Values from experiment

compound & method & activation energy of diffusion [eV] \\
\hline
V (for C, 333 to 2108 K) & experiment & 1.2052 \\
Ti2CuH2.63 (orthorhombic (?), for H, 290 to 395 K) & experiment & 0.29 \\
MoSi2 (approximate value, for Mo, in the basal plane) & experiment & 5.4 \\
Si (diamond, self-diffusion, for Si) & experiment & 5.02 \\
Tl (β, for Tl) & experiment & 0.86729 \\
Si (for K, 773 to 1073 K) & experiment & 0.8 \\
Ti (α, for H) & experiment & 0.537 \\
KCl (high-temperature region, for Ar) & experiment & 0.38 \\